Laboratory data

ZrV2H5.1 (3d5/2, relative to Fermi level, for Zr) by measurement -> core-level binding energy 179.8 eV